Measured properties

When MgSO4(H2O) (kieserite, specific gravity) is measured, the density is 2.571 g/cm³.